{"formula": "EuPt4Ge12 (Im-3, filled skutterudite, for Pt-Ge)", "source": "experimental", "bond length [Å]": 2.4899}